## Cr (isotropic)
Experimental results
transverse speed of sound: 4.03 km/s

## Mg1.86Fe0.14SiO4 (olivine, natural crystal, Fo93)
Experimental results
transverse speed of sound: 4.89 km/s

## Dy
Experimental results
transverse speed of sound: 1.78 km/s

## SrF2 (Hill average of single-crystal elastic constants, 300 K)
Experimental results
transverse speed of sound: 2.845 km/s

## CaF2 (Fm-3m, polycrystal, fluorite)
Experimental results
transverse speed of sound: 3.66 km/s

## MgO (isotropic average from single-crystal moduli, 200 K)
Experimental results
transverse speed of sound: 6.1 km/s

## Al (polarized along [1-10], along [110], 293 K)
Experimental results
transverse speed of sound: 2.86 km/s

## MgSiO3 (perovskite, 298 K)
Experimental results
transverse speed of sound: 6.58 km/s